Reported measurements

GaAs (F-43m, zincblende) by measurement -> melting point 1238 °C
TiCd (P4/nmm, γTiCu type, incongruent, peritectic) by measurement -> melting point 620 °C
CuBr by measurement -> melting point 498 °C
Cs2TaCl6 (β) by measurement -> melting point 796 °C
YAlO3 (Ce-doped) by measurement -> melting point 1875 °C
NaAl(SO4)2(H2O)12 (approximate value) by measurement -> melting point 60 °C
W2B (tetragonal) by measurement -> melting point 2670 °C
Au by measurement -> melting point 1070 °C